Q: What unit cell has been measured for K2PtCl6 (Fm-3m, K2PtCl6 type)?
A: a = 9.76 Å.

Q: What unit cell has been measured for (NH4Cl)0.710(MnCl2(H2O)2)0.290 (tetragonal)?
A: a = 7.557 Å, c = 8.206 Å.

Q: What unit cell has been measured for Ni (film, brush-plated nickel, from (220) reflection)?
A: a = 3.522 Å.

Q: What unit cell has been measured for URe2 (orthorhombic, phase stable below 180 C)?
A: a = 5.611 Å, b = 9.199 Å, c = 8.477 Å.

Q: What unit cell has been measured for HgBa2Ca2Cu3O8 (P4/mmm)?
A: a = 3.842 Å, c = 15.832 Å.

Q: What unit cell has been measured for YInAu (P-62m, powder, Fe2P type)?
A: c = 3.907 Å.

Task: give the experimental result for Pb (Fm-3m, fcc, 99.999% Pb, 293 K).
Answer: unit cell a = 4.95 Å

Q: What unit cell has been measured for La2SrCu2O6 (tetragonal)?
A: c = 19.94 Å.

Task: give the experimental result for Ca10(PO4)6(OH)0.8Cl1.2 (powder, apatite).
Answer: unit cell a = 9.561 Å, c = 6.835 Å

Task: give the experimental result for Mg3(PO4)2 (farringtonite).
Answer: unit cell a = 7.6 Å, b = 8.23 Å, c = 5.08 Å

Q: What unit cell has been measured for WF5 (MoF5 type)?
A: a = 9.61 Å, b = 14.26 Å.

Task: give the experimental result for Fe2P2O7 (triclinic cell).
Answer: unit cell a = 6.649 Å, b = 8.484 Å, c = 4.488 Å

Q: What unit cell has been measured for CaCO3 (R-3c, calcite)?
A: a = 4.993 Å, c = 17.05 Å.

Task: give the experimental result for KFeSi3O8 (Fe-sanidine, 298 K).
Answer: unit cell a = 8.689 Å, b = 13.12 Å, c = 7.319 Å

Q: What unit cell has been measured for CaGeN2 (I-42d, chalcopyrite)?
A: a = 5.426 Å, c = 7.154 Å.

Task: give the experimental result for Fe3N (ε).
Answer: unit cell c = 4.36 Å

Task: give the experimental result for H2SeO4 (orthorhombic).
Answer: unit cell a = 8.17 Å, b = 8.52 Å, c = 4.61 Å

Task: give the experimental result for Pb8Ca2(PO4)6(OH)2 (P63/m, apatite).
Answer: unit cell a = 9.78 Å, c = 7.298 Å

Q: What unit cell has been measured for AgCl (chlorargyrite)?
A: a = 5.549 Å.

Q: What unit cell has been measured for Se (hexagonal, 298 K)?
A: a = 4.366 Å, c = 4.959 Å.

Q: What unit cell has been measured for Rh4Al13 (monoclinic, precipitate in decomposed melt-quenched Al-Rh alloy)?
A: a = 16.36 Å, b = 8.05 Å, c = 12.79 Å.

Q: What unit cell has been measured for CaTe (Fm-3m, B1)?
A: a = 6.364 Å.

Task: give the experimental result for Ga2O3 (β).
Answer: unit cell a = 12.23 Å, b = 3.04 Å, c = 5.8 Å

Task: give the experimental result for HPF6(H2O)6 (Im-3m, clathrate structure VII, approximate value).
Answer: unit cell a = 7.7 Å

Task: give the experimental result for Mg(NH3)6(BF4)2 (J1_1 type).
Answer: unit cell a = 11.36 Å

Q: What unit cell has been measured for NdCo3NiB (P6/mmm, CeCo4B type, 298 K)?
A: a = 5.093 Å, c = 6.914 Å.

Task: give the experimental result for PrO1.65 (bcc).
Answer: unit cell a = 11.07 Å

Q: What unit cell has been measured for LiTiO2 (LiFeO2 type)?
A: a = 4.14 Å.

Q: What unit cell has been measured for ThN (Fm-3m, NaCl type, melted, up to 1.2% oxygen impurity, 298 K)?
A: a = 5.159 Å.

Q: What unit cell has been measured for KAl11O17 (P63/mmc, KFe11O17 type)?
A: c = 22.71 Å.

Q: What unit cell has been measured for Al68.5Pd20Ru11.5 (1/0 cubic approximant, doubled cell)?
A: a = 15.5 Å.

Q: What unit cell has been measured for AlSb (300 K)?
A: a = 6.14 Å.